Tb2(SO4)3(H2O)8 (monoclinic) | measured | monoclinic angle β 102.15 °
CaYMnTiO6 (distorted perovskite, pseudocell referred to perovskite subcell, a = c; sample contains some Y2O3, 298 K) | measured | monoclinic angle β 92.2 °
GdCa4O(BO3)3 | measured | monoclinic angle β 101.26 °
Nb2Co(P2O7)3 | measured | monoclinic angle β 90.76 °
NiWO4 (MgWO4 type) | measured | monoclinic angle β 89.7 °
FeSO4(H2O)6 (ferrohexahydrite) | measured | monoclinic angle β 98.4 °
Ca0.979Sr0.021C2O4(H2O) (powder, whewellite) | measured | monoclinic angle β 109.57 °
NH4Ga2(GaGe3)O10(OH)2 (mica) | measured | monoclinic angle β 101.4 °
PtF4 (monoclinic) | measured | monoclinic angle β 92.02 °
(NO)2Ga(NO3)5 | measured | monoclinic angle β 94.46 °
KCd4(VO4)3 (distorted scheelite type) | measured | monoclinic angle β 114.84 °
KHCO3 (high-temperature phase, C2/m, 353 K) | measured | monoclinic angle β 104.86 °
Na0.9Mo6O17 | measured | monoclinic angle β 89.94 °
KMg0.8Fe1.1Al0.1Si4O10(OH)2 (celadonite) | measured | monoclinic angle β 100.43 °
Ba2Cu5F14 (α) | measured | monoclinic angle β 117.1 °
K2Ca(SO4)2(H2O) (syngenite) | measured | monoclinic angle β 104 °
Pu (powder, α, enriched to 99.9% 242Pu, 220 K) | measured | monoclinic angle β 101.8 °
FeAl2(SO4)4(H2O)22 (halotrichite) | measured | monoclinic angle β 101 °
Zn2Te3O8 (monoclinic) | measured | monoclinic angle β 100 °
KAlSi3O8 (sanidine, monoclinic) | measured | monoclinic angle β 115.98 °
Cu(OH)Cl (α, α-Cu(OH)Cl type) | measured | monoclinic angle β 114.88 °
Cs6Ga2P4 | measured | monoclinic angle β 99.64 °
Na6Sn2S7 | measured | monoclinic angle β 109.97 °
ThTe3 (monoclinic) | measured | monoclinic angle β 98.4 °